Measured properties

By experiment, one obtains for Ca10Mg2Al4(SiO4)5(Si2O7)2(OH)4 (vesuvianite, 298 K) an elastic constant C66 of 54 GPa.
Measurements on BaSO4 (barite, 298 K) yield an elastic constant C66 of 27 GPa.
Measurements on TiO2 (tetragonal 4/mmm) yield an elastic constant C66 of 194 GPa.
By experiment, one obtains for MgSiO3 (enstatite (orthorhombic pyroxene), 298 K) an elastic constant C66 of 81.6 GPa.